Reported measurements

formula & method & thermal conductivity [W/(cm K)] \\
\hline
Al2O3 (ceramic, semi-sintered, 3-7% porosity, 1673 K) & experiment & 0.05 \\